According to lab measurements, MgPt(CN)4(H2O)4.5 (metal-metal distance along chain, for Pt-Pt) has a bond length of 3.36 Å.